Values from experiment

As measured, GaAs (for As) is found to have an activation energy of diffusion of 3.2 eV.

Nb (bcc, interstitial solute, for O) was studied experimentally, and its activation energy of diffusion equals 1.17 eV.

As measured, Si (for Ga, 1473 to 1523 K) is found to have an activation energy of diffusion of 3.48 eV.

As measured, Fe (Im-3m, δ, for N, 1664 to 1809 K) is found to have an activation energy of diffusion of 0.81958 eV.

As measured, GaSb (component I, for Fe, 773 to 923 K) is found to have an activation energy of diffusion of 1.9 eV.

LiAl11O17 (β-alumina, self-diffusion of the mobile ion, for Li) was studied experimentally, and its activation energy of diffusion equals 0.378 eV.

As measured, TiCuH1.3 (amorphous, metallic glass, highest of four activation energies, high-temperature end of 110-420 K, for H) is found to have an activation energy of diffusion of 0.4 eV.

As measured, Ag (dilute, for O, 685 to 1135 K) is found to have an activation energy of diffusion of 0.476 eV.